When Nb (bcc, for N) is measured, the diffusion prefactor D0 is 0.0086 cm²/s.

Researchers measured Al0.978Mg0.022 (polycrystal, for Al, 603 to 733 K) and found that its diffusion prefactor D0 is 0.93 cm²/s.

When Zn64.2Mg26.4Ho9.4 (icosahedral quasicrystal, for Zn) is measured, the diffusion prefactor D0 is 39 cm²/s.

When Fe (Im-3m, ferrite (bcc), for Fe) is measured, the diffusion prefactor D0 is 1.67 cm²/s.

When V (chemical diffusion, dilute solute, for C, 333 to 2098 K) is measured, the diffusion prefactor D0 is 0.0088 cm²/s.

When GaSb (paired with activation energy 2.56e-19 J, for Sn) is measured, the diffusion prefactor D0 is 0.01 cm²/s.

Researchers measured TiN (δ, N composition range varies with temperature, for N) and found that its diffusion prefactor D0 is 20 cm²/s.

When Eu (Im-3m, bcc, for Eu) is measured, the diffusion prefactor D0 is 1 cm²/s.

Researchers measured Si (for Si) and found that its diffusion prefactor D0 is 1460 cm²/s.

When Pd (Fm-3m, fcc, for Pd) is measured, the diffusion prefactor D0 is 0.2 cm²/s.

When Mo (for C, 2053 to 2243 K) is measured, the diffusion prefactor D0 is 0.034 cm²/s.

When Cu0.747Zn0.253 (for Zn, 1043 to 1193 K) is measured, the diffusion prefactor D0 is 0.038 cm²/s.

Researchers measured Ag (Fm-3m, fcc, self-diffusion, for Ag) and found that its diffusion prefactor D0 is 0.4 cm²/s.

When Ti (low-energy term of two listed, for Fe, 1173 to 1873 K) is measured, the diffusion prefactor D0 is 0.0078 cm²/s.

When CdTe (for Cu, 523 to 653 K) is measured, the diffusion prefactor D0 is 0.000957 cm²/s.

When CaWO4 (for Ca, 983 to 1393 K) is measured, the diffusion prefactor D0 is 1.9e-08 cm²/s.

When Pb0.913In0.087 (for Pb) is measured, the diffusion prefactor D0 is 0.015 cm²/s.

When Th (for H, 573 to 1173 K) is measured, the diffusion prefactor D0 is 0.00292 cm²/s.

When Zr0.85Ca0.15O1.85 (for Ca) is measured, the diffusion prefactor D0 is 0.44 cm²/s.

Researchers measured Co90Fe10 (Curie temperature to 1573 K, for Fe) and found that its diffusion prefactor D0 is 0.18 cm²/s.

Researchers measured W (for C, 1975 to 2000 K) and found that its diffusion prefactor D0 is 0.31 cm²/s.

Researchers measured Al2O3 (chemically polished or Ar ion milled, for O) and found that its diffusion prefactor D0 is 562 cm²/s.

When Nb (for C, 1473 to 2273 K) is measured, the diffusion prefactor D0 is 0.033 cm²/s.

When Mo (polycrystal, for Mo, 2428 to 2813 K) is measured, the diffusion prefactor D0 is 1.8 cm²/s.

When Ti0.95Nb0.05 (for Fe, 1123 to 1523 K) is measured, the diffusion prefactor D0 is 0.0079 cm²/s.

Researchers measured Cu0.98Al0.02 (chemical interdiffusion, for Al, 973 to 1178 K) and found that its diffusion prefactor D0 is 0.023 cm²/s.

When Si (fit to several investigators' data, for O, 543 to 1673 K) is measured, the diffusion prefactor D0 is 0.13 cm²/s.

Researchers measured Nb (Im-3m, bcc, for T) and found that its diffusion prefactor D0 is 0.00045 cm²/s.

Researchers measured InSb (low concentration limit, for Cu) and found that its diffusion prefactor D0 is 0.0009 cm²/s.

Researchers measured Ti (Im-3m, polycrystal, β, higher-energy term of two listed, for Ni, 1198 to 1873 K) and found that its diffusion prefactor D0 is 2 cm²/s.

Researchers measured GaAs (interstitial, for Cu, 673 K) and found that its diffusion prefactor D0 is 0.03 cm²/s.

Researchers measured CaTiSiO5 (titanite, 3He, for He) and found that its diffusion prefactor D0 is 0.0214 cm²/s.